formula, source, defect level above the valence band [kcal/mol]
"ZnTe (acceptor, for excess Te)", measured, 7